Laboratory data

## V (α, for H, 293 to 573 K)
Experimental results
diffusion prefactor D0: 0.00035 cm²/s

## NiAl (Pm-3m, B2, for Ni)
Experimental results
diffusion prefactor D0: 0.35 cm²/s

## KAlSi3O8 (C2/m, orthoclase, natural Or94 grains, cylindrical diffusion model, for Na, along ac plane, 773 to 1073 K)
Experimental results
diffusion prefactor D0: 8.92 cm²/s

## CdTe (saturated Te pressure, for In, 773 to 1123 K)
Experimental results
diffusion prefactor D0: 0.000648 cm²/s

## Fe40Ni40B20 (amorphous, cathodic charging at 100 A/m2, for H)
Experimental results
diffusion prefactor D0: 0.0037 cm²/s

## In0.3Pb0.7 (polycrystal, for Ag, 403 to 523 K)
Experimental results
diffusion prefactor D0: 0.0065 cm²/s

## Na (bcc, for Na)
Experimental results
diffusion prefactor D0: 0.145 cm²/s

## Ti (P63/mmc, α, dilute, for H, 773 to 1097 K)
Experimental results
diffusion prefactor D0: 0.018 cm²/s

## ZnAl2O4 (spinel, for Zn)
Experimental results
diffusion prefactor D0: 250 cm²/s

## Fe2O3 (hematite, in oxygen, for Fe, 1273 to 1490 K)
Experimental results
diffusion prefactor D0: 400000 cm²/s

## Si (trace Li, for Li, 423 to 1124 K)
Experimental results
diffusion prefactor D0: 0.0019 cm²/s

## InSb (for Cu, 413 to 783 K)
Experimental results
diffusion prefactor D0: 3e-05 cm²/s

## Cr0.715Fe0.285 (for Fe, 1223 to 1523 K)
Experimental results
diffusion prefactor D0: 32 cm²/s

## Ni0.93W0.07 (chemical interdiffusion, for W, 1273 to 1589 K)
Experimental results
diffusion prefactor D0: 1.98 cm²/s

## Ni (Fm-3m, fcc, for D)
Experimental results
diffusion prefactor D0: 0.0048 cm²/s

## Fe0.866Ni0.134 (γ, 0.06 wt% C, for Ni, 1323 to 1573 K)
Experimental results
diffusion prefactor D0: 0.42 cm²/s

## Cu0.795Sn0.205 (for Cu, 713 to 848 K)
Experimental results
diffusion prefactor D0: 4.7 cm²/s

## Nb (high-energy term of two-exponential fit, for Nb, 1353 to 2693 K)
Experimental results
diffusion prefactor D0: 3.7 cm²/s

## Ti (polycrystal, β, for Al, 1223 to 1573 K)
Experimental results
diffusion prefactor D0: 0.0012 cm²/s

## Mg (for Sb, in the basal plane, 781 to 896 K)
Experimental results
diffusion prefactor D0: 3.3 cm²/s

## Se (for Sn, 490 K)
Experimental results
diffusion prefactor D0: 4.8e-08 cm²/s

## Cu0.92Al0.08 (for Al)
Experimental results
diffusion prefactor D0: 0.375 cm²/s

## GaAs (Be concentration below 1e19 cm-3, for Be)
Experimental results
diffusion prefactor D0: 2e-05 cm²/s

## Ce (polycrystal, δ, for Ce, 992 to 1044 K)
Experimental results
diffusion prefactor D0: 0.012 cm²/s

## Pd (deuterium, for D, 218 to 233 K)
Experimental results
diffusion prefactor D0: 0.0017 cm²/s

## U (γ, chemical diffusion, solid solution range, for Sr, 1073 to 1273 K)
Experimental results
diffusion prefactor D0: 0.00238 cm²/s

## SiO2 (amorphous, film, for Au, 1273 to 1573 K)
Experimental results
diffusion prefactor D0: 1.5e-07 cm²/s

## Ag0.935Cd0.065 (for Ag, 773 to 1173 K)
Experimental results
diffusion prefactor D0: 0.31 cm²/s

## Mg (for Mg, 733 to 903 K)
Experimental results
diffusion prefactor D0: 1.01 cm²/s

## Fe (dilute, for Mn, 1184 to 1665 K)
Experimental results
diffusion prefactor D0: 0.298 cm²/s

## W (bcc, first term of two-exponential fit, for W, 1705 to 3409 K)
Experimental results
diffusion prefactor D0: 0.04 cm²/s

## Cu (for Sn, 1073 K)
Experimental results
diffusion prefactor D0: 1.13 cm²/s